Laboratory data

## KClO4 (F-43m, cubic, 583 K)
Experimental results
unit cell: a = 7.51 Å

## Cu24Pb26Ag9Cl62(OH)48 (Pm-3m, boleite)
Experimental results
unit cell: a = 15.29 Å

## DyRh1.1Sn3.6 (face-centered-cubic phase III)
Experimental results
unit cell: a = 13.75 Å

## N (simple cubic, 21 K)
Experimental results
unit cell: a = 5.67 Å

## (Na0.5Dy0.5)TeO4 (scheelite type)
Experimental results
unit cell: a = 5.25 Å, c = 11.6 Å

## Pb24Mg9(Si9AlO28)(SiO4)(BO3)(CO3)10(OH)14O4 (roymillerite)
Experimental results
unit cell: a = 9.31 Å, b = 9.32 Å, c = 26.46 Å

## KNa3Al4Si4O16 (P63, nepheline)
Experimental results
unit cell: a = 10.05 Å, c = 8.38 Å

## CsH2PO4 (paraelectric monoclinic)
Experimental results
unit cell: a = 7.91 Å, b = 6.38 Å, c = 4.88 Å

## HoMn2 (P63/mmc, C14)
Experimental results
unit cell: a = 5.33 Å, c = 8.69 Å

## Pd2B (orthorhombic)
Experimental results
unit cell: a = 4.69 Å, b = 5.13 Å, c = 3.11 Å

## Ba8Al16Si30 (Pm-3n, type-I clathrate, sample A, 298 K)
Experimental results
unit cell: a = 10.64 Å

## CsHgBr3 (Pm-3m, cubic perovskite type (E21))
Experimental results
unit cell: a = 5.78 Å

## Pb2Te3O8 (orthorhombic, axis setting with b = 1877, c = 1949 pm)
Experimental results
unit cell: a = 7.14 Å

## Sm(Ti0.5W0.5)O4 (I41/a, scheelite)
Experimental results
unit cell: a = 5.2 Å, c = 11.26 Å

## CoCl2(H2O)4
Experimental results
unit cell: b = 9.34 Å, c = 6.06 Å

## C60 (fcc fullerite)
Experimental results
unit cell: a = 14.1 Å